Values from experiment

Mo (older Pb reference scale, 273 K) was studied experimentally, and its Seebeck coefficient equals 4.6 μV/K.
LaSi2 was studied experimentally, and its Seebeck coefficient equals -4.2 μV/K.
As measured, Sc (P63/mmc, hcp (α), 298 K) is found to have a Seebeck coefficient of -9.8 μV/K.
Re (300 K) was studied experimentally, and its Seebeck coefficient equals -5.9 μV/K.
As measured, Pd (273 K) is found to have a Seebeck coefficient of -9.7 μV/K.
Ru (orientation average, 80 K) was studied experimentally, and its Seebeck coefficient equals 0.2 μV/K.
As measured, MnB2 is found to have a Seebeck coefficient of 3.9 μV/K.
Al70Ni15Co15 (decagonal quasicrystal, along periodic axis, along c, 298 K) was studied experimentally, and its Seebeck coefficient equals 3.5 μV/K.
As measured, ZnCr2Se4 (Fd-3m, 5.2e+16 carriers per cm³, spinel, undoped, not annealed, 298 K) is found to have a Seebeck coefficient of 740 μV/K.
As measured, LaC2 is found to have a Seebeck coefficient of 9.2 μV/K.
As measured, SnSe0.985Cl0.015 (polycrystal, 1e+17 carriers per cm³, p-type, 773 K) is found to have a Seebeck coefficient of 399 μV/K.
Li (100 K) was studied experimentally, and its Seebeck coefficient equals 4.3 μV/K.
W2B5 was studied experimentally, and its Seebeck coefficient equals -6.6 μV/K.
UAsTe (UGeTe type, along c, 298 K) was studied experimentally, and its Seebeck coefficient equals 3 μV/K.
CeFe3CoSb12 (Im-3, polycrystal, 4.4e+21 carriers per cm³, filled skutterudite, p-type, 298 K) was studied experimentally, and its Seebeck coefficient equals 106 μV/K.
Os (300 K) was studied experimentally, and its Seebeck coefficient equals -4.4 μV/K.
Bi (typical value, near room temperature, varies with purity and orientation, 298 K) was studied experimentally, and its Seebeck coefficient equals -70 μV/K.
As measured, Cu (older Pb reference scale, 300 K) is found to have a Seebeck coefficient of 1.8 μV/K.
As measured, Pd (80 K) is found to have a Seebeck coefficient of 3.7 μV/K.
As measured, Mn2B is found to have a Seebeck coefficient of 8.2 μV/K.
As measured, ThN (high-density zone-melted, interpolated between measurements, 100 K) is found to have a Seebeck coefficient of -1 μV/K.
Y (in the basal plane, 80 K) was studied experimentally, and its Seebeck coefficient equals -4.5 μV/K.
Lu (older Pb reference scale, along c, 300 K) was studied experimentally, and its Seebeck coefficient equals 4 μV/K.
As measured, Sn0.97Cu0.03Se (polycrystal, 1.6e+17 carriers per cm³, p-type, 823 K) is found to have a Seebeck coefficient of 325 μV/K.
CeC2 was studied experimentally, and its Seebeck coefficient equals -2.4 μV/K.
As measured, Ni (older Pb reference scale, 80 K) is found to have a Seebeck coefficient of -8.1 μV/K.
As measured, NbSe3 (metallic state above Peierls transition, 298 K) is found to have a Seebeck coefficient of -15 μV/K.
Cu (older Pb reference scale, 700 K) was studied experimentally, and its Seebeck coefficient equals 3.8 μV/K.
Bi2Te3 (film, 1e+20 carriers per cm³, annealed c-oriented nanoplate film, slightly Te-rich, 0.6% porosity, in the basal plane, 300 K) was studied experimentally, and its Seebeck coefficient equals -187 μV/K.
Hg2.82AsF6 (along c, 298 K) was studied experimentally, and its Seebeck coefficient equals 2.2 μV/K.
Mg2Si0.8Sn0.2 (1.7e+20 carriers per cm³, n-type, Sb-doped (y = 0.01), 298 K) was studied experimentally, and its Seebeck coefficient equals -85 μV/K.
Fe3O4 (magnetite, approximate, above Curie temperature, 1500 K) was studied experimentally, and its Seebeck coefficient equals -120 μV/K.